Experiment gives Li3NiMnCoO6 (layered, 2p3/2, Mn4+, for Mn) a core-level binding energy of 642.2 eV.

Experiment gives Sm2O3 (3d5/2, relative to vacuum level, for Sm) a core-level binding energy of 1090.3 eV.

Experiments find that Ho (5s1/2, for Ho) has a core-level binding energy of 51 eV.

Experiments find that Fe (2p1/2, for Fe) has a core-level binding energy of 719.7 eV.

Experiments find that SrTiO3 (film, 2p3/2, for Ti) has a core-level binding energy of 458.4 eV.

Experiment gives Bi2Sr2CaCu2O8 (1s, higher-energy line of two, annealed in Ar, for O) a core-level binding energy of 529 eV.

Experiments find that Cu2ZnSnS4 (film, 2p3/2, electrodeposited and sulfurized film, for Cu) has a core-level binding energy of 932.6 eV.

Experiments find that Na (Na 1s, for Na) has a core-level binding energy of 1071.7 eV.

Experiments find that NaH2PO4 (1s, for Na) has a core-level binding energy of 1072 eV.

Experiments find that RbBr (4s1/2, for Rb) has a core-level binding energy of 29.8 eV.

Experiments find that Sn (Sn 3d5/2, for Sn) has a core-level binding energy of 484.87 eV.

Experiments find that Gd2O3 (4f, ionization energy from vacuum level, main peak, for Gd) has a core-level binding energy of 15.6 eV.